Measured properties

In the laboratory, FeS shows a heat of fusion of 32.34 kJ/mol.
According to lab measurements, Ce has a heat of fusion of 5.179 kJ/mol.
According to lab measurements, Pd has a heat of fusion of 18 kJ/mol.
According to lab measurements, FeBr2 has a heat of fusion of 50.2 kJ/mol.
According to lab measurements, NaCl (Fm-3m, NaCl type) has a heat of fusion of 28 kJ/mol.
According to lab measurements, Dy (cI) has a heat of fusion of 11.06 kJ/mol.
According to lab measurements, FeO (wüstite) has a heat of fusion of 31.34 kJ/mol.
In the laboratory, Ga shows a heat of fusion of 5.607 kJ/mol.
According to lab measurements, CuF2 has a heat of fusion of 55.2 kJ/mol.
According to lab measurements, KNO3 has a heat of fusion of 9.89 kJ/mol.
In the laboratory, CoF2 (tetragonal) shows a heat of fusion of 59 kJ/mol.
In the laboratory, Yb (β, cubic) shows a heat of fusion of 7.66 kJ/mol.
According to lab measurements, Ar (solid) has a heat of fusion of 1.176 kJ/mol.
According to lab measurements, RbCl (Fm-3m, B1) has a heat of fusion of 23.7 kJ/mol.
In the laboratory, VCl2 shows a heat of fusion of 35 kJ/mol.
In the laboratory, Fe shows a heat of fusion of 14.9 kJ/mol.
According to lab measurements, AgNO3 has a heat of fusion of 11.54 kJ/mol.
In the laboratory, LiBF4 shows a heat of fusion of 14.5 kJ/mol.
In the laboratory, Ce shows a heat of fusion of 5.2 kJ/mol.
In the laboratory, AgI shows a heat of fusion of 9.414 kJ/mol.
According to lab measurements, Mg has a heat of fusion of 8.8 kJ/mol.
According to lab measurements, NaNO2 has a heat of fusion of 14.9 kJ/mol.
In the laboratory, AgCl shows a heat of fusion of 13.05 kJ/mol.
In the laboratory, NaF shows a heat of fusion of 33.06 kJ/mol.
According to lab measurements, P (white) has a heat of fusion of 0.7 kJ/mol.
According to lab measurements, Yb has a heat of fusion of 7.531 kJ/mol.
According to lab measurements, P4Se3 (γ) has a heat of fusion of 2.79 kJ/mol.
According to lab measurements, SO2 (rhombic) has a heat of fusion of 7.4 kJ/mol.
According to lab measurements, Bi2Se3 (selected average of three measurements) has a heat of fusion of 81.6 kJ/mol.
In the laboratory, C (graphite) shows a heat of fusion of 117 kJ/mol.
According to lab measurements, Mg has a heat of fusion of 8.72 kJ/mol.
According to lab measurements, S (β) has a heat of fusion of 1.73 kJ/mol.